NaCN (Fm-3m, cubic, NaCl type (NaCN I), 413 K) was studied experimentally, and its linear thermal expansion coefficient equals 61 10⁻⁶/K.
LiAlSi2O6 (β-spodumene) was studied experimentally, and its linear thermal expansion coefficient equals -0.3 10⁻⁶/K.
As measured, Fe3C (Pnma, polycrystal, cementite, average, paramagnetic state above Curie temperature) is found to have a linear thermal expansion coefficient of 16 10⁻⁶/K.
As measured, Al2O3 (sapphire, in the basal plane) is found to have a linear thermal expansion coefficient of 5.7 10⁻⁶/K.
Tb (in the basal plane, 293 K) was studied experimentally, and its linear thermal expansion coefficient equals 7.5 10⁻⁶/K.
As measured, Al2O3 (ceramic, 99% alumina ceramic, 298 to 1773 K) is found to have a linear thermal expansion coefficient of 9 10⁻⁶/K.
Si was studied experimentally, and its linear thermal expansion coefficient equals 3 10⁻⁶/K.
Sn (body-centered tetragonal) was studied experimentally, and its linear thermal expansion coefficient equals 23 10⁻⁶/K.
As measured, RbCl (100 to 200 K) is found to have a linear thermal expansion coefficient of 30 10⁻⁶/K.
Tc (average over crystal axes, 300 K) was studied experimentally, and its linear thermal expansion coefficient equals 8.1 10⁻⁶/K.
RbH2AsO4 (along a, 223 to 323 K) was studied experimentally, and its linear thermal expansion coefficient equals 17 10⁻⁶/K.
As measured, Fe0.966Ni0.034 (3.6 wt% Ni, 293 to 373 K) is found to have a linear thermal expansion coefficient of 11 10⁻⁶/K.
As measured, YAlO3 (along c, 100 K) is found to have a linear thermal expansion coefficient of 3 10⁻⁶/K.
As measured, NaI (Fm-3m, NaCl structure, 200 K) is found to have a linear thermal expansion coefficient of 42 10⁻⁶/K.
As measured, Fe (possibly elevated) is found to have a linear thermal expansion coefficient of 15 10⁻⁶/K.
As measured, W (mean up to 100 C) is found to have a linear thermal expansion coefficient of 4.3 10⁻⁶/K.
PbS (300 K) was studied experimentally, and its linear thermal expansion coefficient equals 20 10⁻⁶/K.
Y2O3 (ceramic, melt-solidified, 14.8% porosity, 293 to 1073 K) was studied experimentally, and its linear thermal expansion coefficient equals 7.3 10⁻⁶/K.
Si3N4 (ceramic, sintered substrate with a few % sintering aid) was studied experimentally, and its linear thermal expansion coefficient equals 3.4 10⁻⁶/K.
La0.18Y1.82O3 (mean from 273 K, 273 to 2000 K) was studied experimentally, and its linear thermal expansion coefficient equals 8.9 10⁻⁶/K.
Al (unalloyed construction-grade aluminium) was studied experimentally, and its linear thermal expansion coefficient equals 24 10⁻⁶/K.
MoC (273 to 1073 K) was studied experimentally, and its linear thermal expansion coefficient equals 6 10⁻⁶/K.
Th0.821Sm0.179O1.9105 (mean, solid solution, 298 to 2000 K) was studied experimentally, and its linear thermal expansion coefficient equals 10 10⁻⁶/K.
As measured, Si3N4 (P63/m, β, mean) is found to have a linear thermal expansion coefficient of 3.6 10⁻⁶/K.